The band gap in Ce₃Pt₃Sb₄ amounts to approximately 0.08 eV. CePtSi₃ is a metal ($E_g$ = 0 eV). For UPt₂Ge₂, the band gap is zero. PtGa₂ is metallic, so its band gap is 0 eV.